Measured properties

## Li0.0582Na0.4559K0.4559Ba0.03Nb0.97Ti0.03O3 (ceramic, perovskite)
Experimental results
piezoelectric coefficient d33: 128 pC/N

## K0.5Na0.5NbO3 (ceramic, 96.2% dense)
Experimental results
piezoelectric coefficient d33: 97 pC/N

## BaTiO3 (ceramic, perovskite, two-step sintered from hydrothermal nanopowder)
Experimental results
piezoelectric coefficient d33: 519 pC/N

## (Pb(Zn0.3333Nb0.6667)O3)0.92(PbTiO3)0.08 (poled along pseudocubic [001])
Experimental results
piezoelectric coefficient d33: 2890 pC/N

## Pb0.8Sn0.2Ti0.95Mn0.05O3 (ceramic, tetragonal perovskite, nominal composition, >95% dense)
Experimental results
piezoelectric coefficient d33: 21 pC/N

## BaTiO3 (approximate, printed as pm/V)
Experimental results
piezoelectric coefficient d33: 130 pC/N

## Na0.4324Bi0.4324Ba0.0552Sr0.08TiO3 (ceramic, perovskite, poled ceramic, 298 K)
Experimental results
piezoelectric coefficient d33: 113 pC/N

## Ba0.75Bi0.125K0.125TiO3 (ceramic, perovskite)
Experimental results
piezoelectric coefficient d33: 56 pC/N